Researchers measured GeOCl2 and found that its melting point is -56 °C. Researchers measured InP (congruent, under 27 atm dissociation pressure) and found that its melting point is 1062 °C. When SiO2 (liquidus temperature) is measured, the melting point is 1728 °C. Researchers measured CuInTe2 (I-42d, chalcopyrite) and found that its melting point is 790 °C. When Ti5Si3 (congruent) is measured, the melting point is 2130 °C. When Pd0.503Ag0.497 (solidus) is measured, the melting point is 1290 °C. Researchers measured La (γ, bcc) and found that its melting point is 917 °C. When CoAl3 (incongruent) is measured, the melting point is 1135 °C. When Ag (99.9% pure) is measured, the melting point is 961 °C. When Ga3Sn7Te10 (incongruent) is measured, the melting point is 670 °C. When K2PrI5 is measured, the melting point is 475 °C. Researchers measured TiP and found that its melting point is 1990 °C. Researchers measured ZrC (cubic (A1)) and found that its melting point is 3530 °C. When Be3N2 (cubic) is measured, the melting point is 2200 °C. Researchers measured SiO2 (quartz, approximate value) and found that its melting point is 1550 °C. Researchers measured P (white (yellow)) and found that its melting point is 44 °C.